Laboratory data

In the laboratory, Ba(UO2)(SeO3)2 (P21/c setting) shows a monoclinic angle β of 100.38 °.

In the laboratory, CaZn2(PO4)2(H2O)2 (scholzite) shows a monoclinic angle β of 90 °.

According to lab measurements, NaScSi2O6 (pyroxene, aegirine type) has a monoclinic angle β of 107.2 °.

In the laboratory, CoGe (monoclinic) shows a monoclinic angle β of 101.1 °.

In the laboratory, Fe(H2AsO4)3(H2O)5 shows a monoclinic angle β of 91.8 °.

In the laboratory, Pb5SO8 (monoclinic) shows a monoclinic angle β of 90.93 °.

In the laboratory, Tl1.5Pb8As17.5S35 (sartorite, ninefold monoclinic superstructure cell) shows a monoclinic angle β of 101.99 °.

According to lab measurements, LiPO3 (monoclinic) has a monoclinic angle β of 98.9 °.

In the laboratory, As2S3 (orpiment) shows a monoclinic angle β of 90.68 °.

In the laboratory, Ca3(B3O3(OH)6)2(H2O)2 (nifontovite) shows a monoclinic angle β of 119.58 °.

According to lab measurements, NaAl(SiO3)2 (jadeite) has a monoclinic angle β of 107.4 °.

According to lab measurements, Mg5Si6 (β″, needle precipitate in Al alloy) has a monoclinic angle β of 105.3 °.

According to lab measurements, CaMg(AsO4)(OH)(H2O)5 (camgasite) has a monoclinic angle β of 128 °.

In the laboratory, NbCl5 (monoclinic) shows a monoclinic angle β of 90.6 °.

According to lab measurements, LiGd(PO3)4 (powder, monoclinic, I2/a setting, 300 K) has a monoclinic angle β of 90.082 °.

According to lab measurements, LiAlH4 has a monoclinic angle β of 112 °.